MgO (1800 K) by measurement -> elastic constant C12 95 GPa
CaO (Fm-3m, NaCl type, 298 K) by measurement -> elastic constant C12 59 GPa
TeO2 (paratellurite, constant electric field) by measurement -> elastic constant C12 51 GPa
Au (Fm-3m, fcc) by measurement -> elastic constant C12 159 GPa